Cd₃In₂Te₆ exhibits a forbidden gap of 1.16 eV.

For InSn, the forbidden gap is zero.

Another example is InS, with a forbidden gap of 1.9 eV.

CaIn₂S₄ is a semiconductor whose forbidden gap is around 1.98 eV.

The forbidden gap of Ba₄In₈Sb₁₆ (0.1 eV) is narrower than that of Ga1.04In0.96P2 (1.9 eV).